Laboratory data

When KCl (sylvite, 298.15 K) is measured, the standard entropy is 82.59 J/(mol K). Researchers measured CaSO4(H2O)2 (gypsum, 298 K) and found that its standard entropy is 193.8 J/(mol K). Researchers measured PbI2 (298 K) and found that its standard entropy is 176.9 J/(mol K). Researchers measured CaSO4 (soluble β, 298.15 K) and found that its standard entropy is 108.4 J/(mol K). Researchers measured CuSO4 (chalcocyanite, 298 K) and found that its standard entropy is 109.2 J/(mol K). Researchers measured ZnBr2 (298 K) and found that its standard entropy is 138.5 J/(mol K). Researchers measured BP (F-43m, zincblende, 298.15 K) and found that its standard entropy is 26.8 J/(mol K). Researchers measured UN (298.15 K) and found that its standard entropy is 62.43 J/(mol K). Researchers measured NaAlSi3O8 (high albite, 298.15 K) and found that its standard entropy is 223.4 J/(mol K). Researchers measured Ga2Se3 (298 K) and found that its standard entropy is 192.1 J/(mol K). Researchers measured CuP2 (298 K) and found that its standard entropy is 81.6 J/(mol K). Researchers measured Ag2FeSnS4 (298 K) and found that its standard entropy is 285.51 J/(mol K). Researchers measured Sb2Te3 (rhombohedral, 298 K) and found that its standard entropy is 246.4 J/(mol K). When K4P2O7(H2O)3 (tetragonal) is measured, the standard entropy is 444 J/(mol K). When MnO (manganosite, 298 K) is measured, the standard entropy is 59.7 J/(mol K). When Fe2O3 (298 K) is measured, the standard entropy is 87.4 J/(mol K). Researchers measured ZrBr4 (cubic, 298 K) and found that its standard entropy is 224.7 J/(mol K). When CdI2 (298 K) is measured, the standard entropy is 161.1 J/(mol K). When PdBr2 (298 K) is measured, the standard entropy is 125 J/(mol K). Researchers measured Cu (298 K) and found that its standard entropy is 33.3 J/(mol K). Researchers measured MgH2 (298.15 K) and found that its standard entropy is 31.09 J/(mol K). Researchers measured Ag (298 K) and found that its standard entropy is 42 J/(mol K). When Ca (Fm-3m, fcc, 298.15 K) is measured, the standard entropy is 42.54 J/(mol K). Researchers measured Ca(IO3)2 and found that its standard entropy is 230.12 J/(mol K). When CuCl2 (298 K) is measured, the standard entropy is 108.09 J/(mol K). Researchers measured NaOH (α, 298 K) and found that its standard entropy is 64.18 J/(mol K). Researchers measured CaBr2 (298 K) and found that its standard entropy is 138 J/(mol K). Researchers measured K2SO4 (Pnma, arcanite, orthorhombic) and found that its standard entropy is 175.6 J/(mol K). When MnS (298 K) is measured, the standard entropy is 80.3 J/(mol K). When Be (298.15 K) is measured, the standard entropy is 9.58 J/(mol K). Researchers measured CuSbSe2 (298 K) and found that its standard entropy is 173 J/(mol K). Researchers measured Pb2SnSb2S6 (orthorhombic, 298 K) and found that its standard entropy is 442.2 J/(mol K).